Experimental results

Dy3Co2FeGe2O12 by measurement -> Curie temperature 101 K
SmOs4Sb12 (filled skutterudite) by measurement -> Curie temperature 2.6 K
Fe0.7018Ni0.2982 by measurement -> Curie temperature 348 K
Fe0.606Mn0.139Al0.255 (Fm-3m, DO3, ordered alloy) by measurement -> Curie temperature 325 K
GdCo12B6 by measurement -> Curie temperature 158 K
SrRuO3 (perovskite) by measurement -> Curie temperature 163 K
Gd by measurement -> Curie temperature 291.2 K
TbCo9Si2 by measurement -> Curie temperature 463 K
Pd2MnSb (Heusler) by measurement -> Curie temperature 247 K
Tb (transition from ferromagnetic to helical order) by measurement -> Curie temperature 219 K
MnCr2O4 by measurement -> Curie temperature 55 K
Ni (from scaling fit to critical-region magnetisation data) by measurement -> Curie temperature 627.4 K